Reported measurements

Pd by measurement -> Young's modulus 117.68 GPa
SiO2 (amorphous, silica glass) by measurement -> Young's modulus 72.4 GPa
Al0.4Hf0.6NbTaTiZr (from compression stress-strain curve, 296 K) by measurement -> Young's modulus 78.1 GPa
ZrBe13 (polycrystal, 94.5% dense, contains BeO, 1643 K) by measurement -> Young's modulus 137.78 GPa